[lab-measured] Fe0.11Co0.89As3 (Im-3, skutterudite): Curie-Weiss temperature = -290 K
[lab-measured] Gd2(SO4)3 (Curie-Weiss fit 82.4 to 720.8 K): Curie-Weiss temperature = 0.4 K
[lab-measured] Co (fit 1500 to 1720 K): Curie-Weiss temperature = 1400 K
[lab-measured] PuBe13 (Fm-3c, polycrystal, NaZn13 type, Curie-Weiss fit with temperature-independent term): Curie-Weiss temperature = 11 K
[lab-measured] Sc2MnRh5B2 (P4/mbm, ordered Ti3Co5B2 type, Curie-Weiss fit above 300 K): Curie-Weiss temperature = 217 K
[lab-measured] NdRu4Sb12 (Im-3, filled skutterudite, low-temperature Curie-Weiss fit): Curie-Weiss temperature = 1.3 K
[lab-measured] PrB4 (P4/mbm, UB4 type, grown from Al flux): Curie-Weiss temperature = 27 K
[lab-measured] Er1.2Ba0.8CuO4 (oxygen content 4-delta): Curie-Weiss temperature = -14 K
[lab-measured] NdPdSn (Pnma, TiNiSi type): Curie-Weiss temperature = -8 K
[lab-measured] Ho0.5Nd0.5Al2: Curie-Weiss temperature = 12 K
[lab-measured] Co2SnO4 (Fd-3m, spinel, fit 190-1200 K): Curie-Weiss temperature = -181 K
[lab-measured] Co: Curie-Weiss temperature = 1420 K
[lab-measured] EuRu2Si2: Curie-Weiss temperature = -63 K
[lab-measured] KO2 (V): Curie-Weiss temperature = -16 K
[lab-measured] Sc2MnIr5B2: Curie-Weiss temperature = 184 K
[lab-measured] CsCoCl3 (in the basal plane): Curie-Weiss temperature = -176 K